Laboratory data

## (NH4)3ZrF7 (cubic)
Measured results
standard entropy: 337 J/(mol K)

## Fe2Si2O6 (Pbca, ferrosilite, 298 K)
Measured results
standard entropy: 192 J/(mol K)

## Sc (298.15 K)
Measured results
standard entropy: 35 J/(mol K)

## PdCl2
Measured results
standard entropy: 105 J/(mol K)

## CaF2 (298 K)
Measured results
standard entropy: 69 J/(mol K)

## MgCO3 (magnesite, 298 K)
Measured results
standard entropy: 66 J/(mol K)

## Na2SO4(H2O)10 (298 K)
Measured results
standard entropy: 592 J/(mol K)

## PbO (red, 298.15 K)
Measured results
standard entropy: 67 J/(mol K)

## BiNb5O14 (298.15 K)
Measured results
standard entropy: 397 J/(mol K)

## Sb (298 K)
Measured results
standard entropy: 46 J/(mol K)

## NH4Cl (solid, 298 K)
Measured results
standard entropy: 95 J/(mol K)

## PbSiO3
Measured results
standard entropy: 110 J/(mol K)

## Ga2Se3 (298 K)
Measured results
standard entropy: 184 J/(mol K)

## Co3O4 (298 K)
Measured results
standard entropy: 114 J/(mol K)

## MnS (alabandite, 298.15 K)
Measured results
standard entropy: 80 J/(mol K)

## Li2TiO3 (A, 298 K)
Measured results
standard entropy: 92 J/(mol K)

## CuO (298 K)
Measured results
standard entropy: 43 J/(mol K)

## ZrI4 (cubic, 298 K)
Measured results
standard entropy: 260 J/(mol K)

## KF (298 K)
Measured results
standard entropy: 67 J/(mol K)

## HOSiO3Al2(OH)3 (imogolite, 298.15 K)
Measured results
standard entropy: 173 J/(mol K)

## SnO2 (cassiterite, 298 K)
Measured results
standard entropy: 52 J/(mol K)

## Ce (298 K)
Measured results
standard entropy: 72 J/(mol K)

## CoCl2 (hexagonal, 298 K)
Measured results
standard entropy: 109 J/(mol K)

## FeS (α, 298 K)
Measured results
standard entropy: 60 J/(mol K)